compound, source, quadrupole splitting [mm/s]
"Li2.29Ti2.83Fe0.13O7 (Pnma, ramsdellite, octahedral Fe(III), 32% subspectrum, for Fe)", experimental, 0.4